Values from experiment

Experiment gives Fe3O4 ((111) face, 3.6 nm Ag particles, with Ag, 300 K) a work of adhesion of 2.5 J/m².
Experiments find that Ti2O3 (liquid metal, with Cu) has a work of adhesion of 0.74 J/m².
Experiment gives MgO (liquid metal, with Ni) a work of adhesion of 0.788 J/m².
Experiments find that Al2O3 (liquid metal, with Au, 1373 K) has a work of adhesion of 0.265 J/m².
Experiments find that MgO (liquid metal with 2 at% Ti, TiO interlayer forms, with Cu0.98Ti0.02, 1423 K) has a work of adhesion of 1.894 J/m².
Experiments find that BN (F-43m, polycrystal, cubic, liquid metal, high pressure high temperature contact, from solidified droplets, with Co) has a work of adhesion of 0.178 J/m².
Experiments find that Al2O3 (sapphire, liquid metal, corrected to 1500 C, with Ni0.9929Cu0.0071, 1773 K) has a work of adhesion of 1.41 J/m².
Experiment gives AlN (liquid metal, with Fe, 1873 K) a work of adhesion of 0.624 J/m².
Experiment gives Al2O3 (R-3c, (0001) face, α, liquid metal, high vacuum, with Cu, 1373 K) a work of adhesion of 0.65 J/m².
Experiments find that SiC (ceramic, liquid metal with 42.1 at% Si, reaction-bonded SiC, with Co, 1803 K) has a work of adhesion of 1.858 J/m².
Experiment gives TiC (ceramic, liquid metal, reactive wetting, after 120 min in argon, with Al0.9957Cu0.0043, 1173 K) a work of adhesion of 1.277 J/m².
Experiments find that Al2O3 (R-3c, α, solid metal, hydrogen atmosphere, high temperature, with Ni) has a work of adhesion of 0.645 J/m².
Experiment gives C (diamond, liquid metal, with In, 1073 K) a work of adhesion of 0.13 J/m².
Experiment gives Al2O3 (R-3c, (0001) face, α, liquid metal, with Ni) a work of adhesion of 1.52 J/m².
Experiments find that Ti2O3 (liquid metal, with Cu, 1423 K) has a work of adhesion of 0.74 J/m².
Experiments find that Al2O3 (R-3c, α, solid metal, hydrogen atmosphere, high temperature, with Ag) has a work of adhesion of 0.435 J/m².
Experiment gives BeO (ceramic, liquid Si, hydrogen atmosphere, with Si, 1723 K) a work of adhesion of 0.76 J/m².
Experiment gives BN (cubic, liquid metal, in vacuum, with Pb, 973 K) a work of adhesion of 0.19 J/m².
Experiment gives Al2O3 (R-3c, α, solid metal, hydrogen atmosphere, high temperature, with Au) a work of adhesion of 0.53 J/m².